Experimental results

## Fe(NO3)3(H2O)9
Lab-measured results
melting point: 50.1 °C

## P (white (α-P4), ultrapure)
Lab-measured results
melting point: 44.25 °C

## Tc (hcp)
Lab-measured results
melting point: 2172 °C

## N2O4 (I213)
Lab-measured results
melting point: -11.25 °C

## Li2HfF6 (incongruent)
Lab-measured results
melting point: 605 °C

## Zr
Lab-measured results
melting point: 1865 °C

## Na2GeSe3 (congruent)
Lab-measured results
melting point: 572 °C

## Zn (P63/mmc, hcp)
Lab-measured results
melting point: 419.4 °C

## SrAlF5
Lab-measured results
melting point: 870 °C

## Cs2GeF6
Lab-measured results
melting point: 675 °C

## Er4Si3O12
Lab-measured results
melting point: 1899 °C

## FeS2 (Pa-3, pyrite, incongruent)
Lab-measured results
melting point: 743 °C

## Pt0.912Pd0.088 (5 wt% Pd)
Lab-measured results
melting point: 1765 °C

## CoBr2 (CdI2 type)
Lab-measured results
melting point: 676 °C

## Ag2In2GeSe6 (monoclinic, congruent)
Lab-measured results
melting point: 690 °C

## BaAl2Si2O8 (barium feldspar, monoclinic)
Lab-measured results
melting point: 1715 °C

## Rh
Lab-measured results
melting point: 1955 °C

## YN (approximate)
Lab-measured results
melting point: 2670 °C

## Tm2O3 (freezing point)
Lab-measured results
melting point: 2341 °C

## YBa2Cu3O7 (incongruent (peritectic), in air, oxygen deficient)
Lab-measured results
melting point: 1020 °C

## HBO2 (III, orthorhombic)
Lab-measured results
melting point: 176 °C

## CsRh(SO4)2(H2O)12
Lab-measured results
melting point: 110 °C

## Cr2O3 (eskolaite)
Lab-measured results
melting point: 2400 °C

## Y3Al5O12 (garnet, Nd-doped, about 1%)
Lab-measured results
melting point: 1970 °C

## CsAlI4
Lab-measured results
melting point: 250 °C

## Pu2C3 (incongruent (peritectic))
Lab-measured results
melting point: 2050 °C

## Zn (distorted hcp)
Lab-measured results
melting point: 419 °C

## MgCr2O4 (Fd-3m, spinel)
Lab-measured results
melting point: 2400 °C

## Li2W2O7
Lab-measured results
melting point: 740 °C

## Al2O3 (sapphire)
Lab-measured results
melting point: 2040 °C

## Tl2GeSe3 (congruent)
Lab-measured results
melting point: 437 °C

## RbCl (cubic)
Lab-measured results
melting point: 715 °C